composition, source, unit cell
K(IF5)3F, experimental, "b = 13.64 Å, c = 13.42 Å"
Nd2PbS4 (cubic), experimental, a = 8.63 Å